Laboratory data

When Eu (5s, for Eu) is measured, the core-level binding energy is 32 eV.
When Be (1s, for Be) is measured, the core-level binding energy is 111.3 eV.
When Sn (4d3/2, for Sn) is measured, the core-level binding energy is 24.76 eV.
Researchers measured Cr(OH)3 (film, O 1s, in outer corrosion film on steel, for O) and found that its core-level binding energy is 531.98 eV.
Researchers measured PdBr2 (3d3/2, for Pd) and found that its core-level binding energy is 342.5 eV.